SnCu3 (298 K) | experimental | formation enthalpy -8 kcal/mol
NbC (298 K) | experimental | formation enthalpy -33.6 kcal/mol
TiAl3 (298 K) | experimental | formation enthalpy -35 kcal/mol
TeCl4 (298 K) | experimental | formation enthalpy -78 kcal/mol
BeF2 (β, cristobalite, 298 K) | experimental | formation enthalpy -244.7 kcal/mol
Ba5(IO6)2 (298 K) | experimental | formation enthalpy -944.7 kcal/mol
ReO3 (large uncertainty, corrected for incomplete combustion) | experimental | formation enthalpy -146 kcal/mol
KCl (NaCl type, 298 K) | experimental | formation enthalpy -104.2 kcal/mol
TaC0.996 (298.15 K) | experimental | formation enthalpy -35.4 kcal/mol
ZrC (298 K) | experimental | formation enthalpy -44 kcal/mol
Fe2Al9Si4O23(OH) (staurolite) | experimental | formation enthalpy -2882.1 kcal/mol
SrSe | experimental | formation enthalpy -95 kcal/mol
PuF4 (298 K) | experimental | formation enthalpy -424 kcal/mol
YH3 (298.15 K) | experimental | formation enthalpy -64 kcal/mol
Zr5Si3 (P63/mcm, Mn5Si3 type, 298 K) | experimental | formation enthalpy -138 kcal/mol
Cu3N (298 K) | experimental | formation enthalpy 18 kcal/mol